Measured properties

According to lab measurements, Ba(Sc0.5Os0.5)O3 (perovskite, (NH4)3FeF6 structure) has a unit cell of a = 8.152 Å. According to lab measurements, NaAlGeO4 (C-phase, beryllonite type, monoclinic, unique axis c) has a unit cell of a = 8.783 Å, b = 15.432 Å, c = 8.252 Å. According to lab measurements, Tl2(Ba0.75Sr0.25)2Ca2Cu3O10 (I4/mmm, powder, Tl-2223, nominal formula, refined Tl content 1.85, 298 K) has a unit cell of a = 3.846 Å, c = 35.442 Å. In the laboratory, Lu2Ni2Ga (Mo2NiB2 type) shows a unit cell of a = 5.254 Å, b = 8.094 Å, c = 4.116 Å. In the laboratory, (BaTiO3)0.9(InNbO4)0.1 (ceramic, tetragonal perovskite, 298 K) shows a unit cell of a = 3.978 Å, c = 4.037 Å. In the laboratory, LiVTiO4 (spinel) shows a unit cell of a = 8.35 Å. In the laboratory, YCo5 shows a unit cell of a = 4.941 Å, c = 3.971 Å. In the laboratory, CaAl0.49Si1.38N3 (orthorhombic) shows a unit cell of a = 9.756 Å, b = 5.647 Å, c = 5.052 Å.